Experimental results

NbC (cubic, 293 to 1273 K) | experimental | linear thermal expansion coefficient 6.5 10⁻⁶/K
Al2O3 (ceramic, 99.5% pure, density 3.90 g/cm3, 298 to 773 K) | experimental | linear thermal expansion coefficient 7.3 10⁻⁶/K